Experimental results

When BaSnO3 (at 2.5 MHz, 298 K) is measured, the static permittivity is 18.

When InP is measured, the static permittivity is 12.23.

When Sm2Ba0.75Sr0.25ZnO5 (ceramic, at microwave frequency) is measured, the static permittivity is 24.3.

Researchers measured Ta2O5 (film, anodic oxide grown on Ta/N) and found that its static permittivity is 27.

When GaP is measured, the static permittivity is 10.7.

When Ba4Sm4.6667Nd4.6667Ti17.1Sn0.9O54 (ceramic, at 4 GHz) is measured, the static permittivity is 80.

Researchers measured KBrO3 (at 2 MHz, 298 K) and found that its static permittivity is 7.3.

Researchers measured Si (at 1 MHz, 77 K) and found that its static permittivity is 11.7.

Researchers measured Ba4NaSb3O12 (cubic, at 1 MHz) and found that its static permittivity is 14.8.

When PbTe (Fm-3m, rock-salt, 300 K) is measured, the static permittivity is 412.

Researchers measured Ti0.8Sn0.2Te3O8 (ceramic, at 4 GHz) and found that its static permittivity is 41.

When NaCl is measured, the static permittivity is 5.91.

Researchers measured K0.5Bi0.5TiO3 (ceramic, tetragonal perovskite, at 1 kHz, unpoled, 2 mol% MnO2 added, 94.8% dense, 298 K) and found that its static permittivity is 508.

When PbZr0.45Ti0.55O3 (film, epitaxial, (001) oriented, on Pt/MgO) is measured, the static permittivity is 400.

Researchers measured PbMoO4 (in the basal plane, 297.5 K) and found that its static permittivity is 34.

Researchers measured LiTaO3 (unclamped (constant stress), along c) and found that its static permittivity is 43.4.